Experimental results

Experiment gives TlF (293 K) a density of 8.36 g/cm³. Experiment gives MnBr2 (given as specific gravity) a density of 4.38 g/cm³. Experiments find that ZrN (Fm-3m, rock-salt (B1), theoretical density from lattice constant) has a density of 7.34 g/cm³. Experiments find that PbGa2S4 (orthorhombic, X-ray density) has a density of 4.94 g/cm³. Experiments find that Ba1.33Ga2.66Ti5.34O16 (ceramic, hollandite, X-ray density, nominal composition) has a density of 4.859 g/cm³. Experiment gives Cu2O (Pn-3m, cuprite) a density of 6.15 g/cm³. Experiments find that Cu2.19Ba6Mn0.81Sn4S16 (cubic, calculated from X-ray cell) has a density of 4.266 g/cm³. Experiments find that ZnTh(NO3)6(H2O)8 (P21/c) has a density of 2.54 g/cm³. Experiments find that VBe12 has a density of 2.367 g/cm³. Experiments find that Al2Si2O5(OH)4 (Cc, nacrite, from X-ray cell) has a density of 2.602 g/cm³. Experiments find that NH4NiPO4(H2O) (orthorhombic) has a density of 2.7 g/cm³. Experiment gives Mg(PO3OH)(H2O)3 (Pbca, newberyite, calculated from X-ray cell) a density of 2.12 g/cm³.